{"formula": "Au (Fm-3m, fcc, self-diffusion, for Au)", "source": "measured", "diffusion prefactor D0 [cm²/s]": 0.027}